compound	density (lab-measured) [g/cm³]
NaAlSi3O8 (P-1, albite, natural, Ab 98.0 mol%)	2.6
TlNO3 (γ)	5.6
Cu2MgSn3S8 (powder, cubic, calculated from lattice parameters)	4.5
H2O (ice I, 273 K)	0.92
Pt (fcc)	21
PbBr2	6.7
CdS (hexagonal, 293 K)	4.8
(NH4)2Mo2O7 (298 K)	3.1
B2O3 (amorphous, vitreous, approximate)	1.8
CoAs3 (Im-3, skutterudite, natural mineral)	6.8
Bi0.85Tm0.15FeO3 (ceramic, rhombohedral perovskite, X-ray density, nominal composition)	8.2
CoSO4(H2O)7 (bieberite, given as specific gravity)	1.9
KAlSiO4 (kaliophilite)	2.6
W (filler, printed as specific gravity)	19
VN (given as specific gravity)	6.1
ZrSiSe (tetragonal)	6
Cu3SbS4 (I-42m, famatinite, calculated from X-ray cell)	4.7
LuN (theoretical density, cubic)	12
Ca3Al7(SiO4)3(PO4)4(OH)3(H2O)16.5 (perhamite)	2.6
Be (polycrystal, commercial grade I-70)	1.9
RhAl	8.1
Pr (P63/mmc, double hexagonal, 298 K)	6.8
Sb2S3 (288 K)	4.7
MgO (NaCl type)	3.6
KNa3(AlSiO4)4 (nepheline)	2.6
Sm3Fe24.0Cr5.0 (C2/m, powder)	7.9
Fe3Al2Si3O12 (almandine garnet)	4.2
Ag6HgGeSe6 (γ, orthorhombic, calculated from X-ray cell)	7.2
Cu2GeTe3 (tetragonal)	6
MgSO3(H2O)3 (Pna21, calculated from lattice constants)	2.1
KFe(SO4)2(H2O)12 (alum)	1.8
KAlSiO4 (kaliophilite)	2.6